formula	standard entropy (experimental) [J/(mol K)]
Zn(OH)2 (ε)	81.588
Hf (298 K)	43.5
Rb2CrO4 (orthorhombic, 298 K)	218
Fe3O4 (Fd-3m, magnetite, 298.15 K)	145.27
In (tetragonal, marked uncertain, 298 K)	57.8
MnO2 (tetragonal, 298 K)	53
K2S4O6 (298 K)	309.66
BeCl2 (298 K)	83